composition	band gap (measured) [eV]
GaAs (direct, high-resistivity, exciton-corrected, optical absorption, 77 K)	1.51
ZnO (P63mc, wurtzite, 298 K)	3.2
RuS2	1.38
Ag2CdGeS4 (Pna21, orthorhombic, Pna2_1)	2.32
CdS (F-43m, zincblende, direct, 0 K)	2.53
NdVO4 (P21/c, monazite, metastable, recovered after pressure release, optical absorption)	3.26
Ag2CO3	2.5
SiC (3C, indirect)	2.3